Fe3Si4O10(OH)2 (minnesotaite) was studied experimentally, and its density equals 3.01 g/cm³. As measured, AmO (fcc) is found to have a density of 13.397 g/cm³.